When Al2O3 (sapphire, at 1 MHz, along a, 298 K) is measured, the static permittivity is 9.35.
Researchers measured BaTiO3 (ceramic, poled, perpendicular to poling axis) and found that its static permittivity is 1115.
When KNbO3 (orthorhombic, unclamped, along x, 298 K) is measured, the static permittivity is 160.
When KCl is measured, the static permittivity is 4.87.
When Bi2Zn0.6667Ta1.3333O7 (ceramic, monoclinic, approximate, microwave frequency, 0.5 wt% B2O3 sintering aid) is measured, the static permittivity is 63.
Researchers measured Ca5Ta2TiO12 (Pnma, ceramic, orthorhombic perovskite, at microwave frequency (about 4 GHz)) and found that its static permittivity is 38.
When BaO (cubic) is measured, the static permittivity is 34.
When Ge (300 K) is measured, the static permittivity is 16.1.
Researchers measured Sr2La4Ti5O18 (ceramic, at microwave frequency) and found that its static permittivity is 48.
When LiTaO3 (trigonal) is measured, the static permittivity is 43.
When Pb(Mg0.25Nb0.5Ti0.25)O3 (ceramic, free (constant stress), along poling direction) is measured, the static permittivity is 1167.
When Pb(Mg0.33333Nb0.66667)0.125Zr0.44Ti0.435O3 (ceramic, perovskite) is measured, the static permittivity is 1246.
Researchers measured ZrO2 (approximate, low frequency) and found that its static permittivity is 20.
When LiH3(SeO3)2 (tensor component 33, along c, 298 K) is measured, the static permittivity is 46.
When BaTiO3 (unclamped, in the basal plane, 298 K) is measured, the static permittivity is 4400.
When LiTaO3 (unclamped (constant stress), along a, 298 K) is measured, the static permittivity is 51.
Researchers measured Al2O3 (ceramic, 99.9% Al2O3 ceramic, at 1 kHz) and found that its static permittivity is 9.9.
Researchers measured Bi7Ti4NbO21 (at 1 kHz) and found that its static permittivity is 150.
Researchers measured Pb0.98Sr0.02Ni0.01W0.01Mn0.0233Nb0.0467Zr0.4641Ti0.4459O3 (ceramic, poled, free (constant stress), along poling axis, with 0.5 wt% PbO, 0.3 wt% Fe2O3 and 0.25 wt% CeO2 added) and found that its static permittivity is 1504.
When Bi0.5Pb0.5Sc0.5Ti0.5O3 (film, rhombohedral perovskite, epitaxial (001) film on SrRuO3/LaAlO3, 1 um thick, along [001], 298 K) is measured, the static permittivity is 800.
When Ba3ZnTa2O9 (ceramic, complex perovskite, at 12 GHz) is measured, the static permittivity is 30.
Researchers measured GaSb and found that its static permittivity is 14.8.
Researchers measured LiNbO3 (unclamped, congruent Li/Nb=0.972, in the basal plane) and found that its static permittivity is 84.5.
Researchers measured MgO (ceramic, microwave radome material) and found that its static permittivity is 9.72.